Ir (4f5/2, for Ir) by measurement -> core-level binding energy 63.7 eV
NaI (4s1/2, for I) by measurement -> core-level binding energy 187.4 eV
ZrVCrH4.4 (2p, relative to Fermi level, for Cr) by measurement -> core-level binding energy 574.3 eV
GeO2 (3p1/2, for Ge) by measurement -> core-level binding energy 129 eV
TiN (N 1s, for N) by measurement -> core-level binding energy 397 eV
SrF2 (3d3/2, for Sr) by measurement -> core-level binding energy 135 eV
PbO (4f7/2, for Pb) by measurement -> core-level binding energy 137.25 eV
K4Mo(NO)(CN)5 (N 1s, CN group, for N) by measurement -> core-level binding energy 398.8 eV
Ni (2s, for Ni) by measurement -> core-level binding energy 1008.4 eV
Dy (4d, for Dy) by measurement -> core-level binding energy 152.4 eV
CaHPO4(H2O)2 (powder, brushite, 2s, for P) by measurement -> core-level binding energy 190 eV
RbCl (4p, for Rb) by measurement -> core-level binding energy 14.6 eV
WO3 (4f7/2, C 1s = 285.0 eV reference, for W) by measurement -> core-level binding energy 36.3 eV
Au (4p1/2, for Au) by measurement -> core-level binding energy 643.5 eV
Ho (3s, for Ho) by measurement -> core-level binding energy 2128 eV
CeO2 (film, 3d5/2, middle component of multiplet, C 1s at 284.6 eV, for Ce) by measurement -> core-level binding energy 888.5 eV